- Na6K2Fe7(SO4)12O2(H2O)18 (at 589 nm, metavoltine): refractive index (experimental) 1.5925
- Mg(UO2)2(AsO4)2(H2O)10 (P42/n, at 589 nm, novacekite II, synthetic, biaxial, middle principal value): refractive index (experimental) 1.591
- Co(UO2)2(AsO4)2(H2O)8 (P4/nmm, at 589 nm, meta-kirchheimerite, in the basal plane): refractive index (experimental) 1.644
- (NH4)3RhCl6(H2O) (at 589 nm, least principal value): refractive index (experimental) 1.74